- CuInS2 (direct, 300 K): band gap (measured) 1.55 eV
- SiC (α (hexagonal)): band gap (measured) 2.9 eV